Measured properties

When ZnO is measured, the unit cell is a = 3.25 Å, c = 5.21 Å.
Researchers measured Ca10(PO4)6(OH)2 (hexagonal hydroxyapatite) and found that its unit cell is a = 9.42 Å, c = 6.88 Å.
When K2Pb2O3 (CsCl type, CsCl-type subcell, ordered cations and oxygen vacancies) is measured, the unit cell is a = 4.2 Å.
When Ga6Yb (P4/nbm, Ga6Pu type) is measured, the unit cell is a = 5.85 Å, c = 7.6 Å.
When Na0.32WO3 (Pm-3m, cubic perovskite) is measured, the unit cell is a = 3.81 Å.
Researchers measured Mg3N2 (Ia-3, bcc D5_3) and found that its unit cell is a = 9.93 Å.
When LaI3 (PuBr3 type) is measured, the unit cell is a = 4.37 Å, b = 14.01 Å, c = 10.04 Å.
Researchers measured Er (hex) and found that its unit cell is a = 3.56 Å.